Reported measurements

- Cr (bcc): unit cell (experimental) a = 2.884 Å
- InAs (F-43m, zincblende, 298 K): unit cell (experimental) a = 6.07 Å
- ZnSe (F-43m, zincblende): unit cell (experimental) a = 5.672 Å
- Ca2MgSi2O7 (akermanite, melilite type): unit cell (experimental) a = 7.843 Å, c = 5.01 Å
- TbCl3(H2O)6 (298 K): unit cell (experimental) a = 9.62 Å
- BaKPO4 (β-K2SO4 type): unit cell (experimental) a = 7.709 Å, b = 5.663 Å, c = 9.972 Å
- Nd4Si9Al5O30N (W-phase, approximate composition from EDAX): unit cell (experimental) a = 12.27 Å, b = 5.14 Å, c = 10.88 Å
- Ca(Fe0.5Re0.5)O3 (perovskite type, orthorhombic): unit cell (experimental) a = 5.41 Å, b = 7.69 Å, c = 5.53 Å
- VS (hexagonal): unit cell (experimental) a = 3.367 Å, c = 5.825 Å
- Pb2Sb2S5 (monoclinic): unit cell (experimental) b = 4.01 Å
- WC (simple hexagonal, 298 K): unit cell (experimental) a = 2.906 Å, c = 2.837 Å
- IrSb3 (Im-3, skutterudite, 298 K): unit cell (experimental) a = 9.248 Å
- NaTaO3 (perovskite, cubic or pseudocubic cell): unit cell (experimental) a = 3.89 Å
- AgGaS2 (I-42d, chalcopyrite): unit cell (experimental) a = 5.757 Å, c = 10.304 Å
- K2Pt3SnS6 (hexagonal): unit cell (experimental) a = 7.08 Å, c = 12.83 Å
- OsCl4 (high-temperature form): unit cell (experimental) a = 7.929 Å, b = 8.326 Å, c = 3.56 Å
- Li2ZnGeS4 (β, monoclinic): unit cell (experimental) a = 6.213 Å, b = 6.525 Å, c = 7.83 Å
- K3UF7 (Fm-3m, cubic, disordered form, rapidly cooled from melt): unit cell (experimental) a = 9.22 Å
- CaNaAlSi2O7 (P-421m, powder, melilite): unit cell (experimental) a = 7.634 Å, c = 5.051 Å
- Mn2GeO4 (α, olivine type): unit cell (experimental) b = 10.7 Å
- Ir2Si (Ni2Si type): unit cell (experimental) a = 7.615 Å, b = 5.284 Å, c = 3.989 Å
- CaFe2As2 (orthorhombic): unit cell (experimental) a = 5.506 Å
- Cu2CdGeSe4 (β, orthorhombic): unit cell (experimental) c = 6.564 Å
- HoBa2Cu4O8 (124): unit cell (experimental) a = 3.84 Å, b = 3.87 Å, c = 27.221 Å